Laboratory data

According to lab measurements, Ta2O5 (film, at 632.8 nm) has a refractive index of 2.12. According to lab measurements, Ca(VO)(Si4O10)(H2O)4 (at 589 nm, cavansite, middle principal value) has a refractive index of 1.544. In the laboratory, CaCO3 (at 198 nm, along c) shows a refractive index of 1.578. In the laboratory, Cu3(MoO4)2(OH)2 (P21/c, at 589 nm, lindgrenite, greatest principal value) shows a refractive index of 2.02.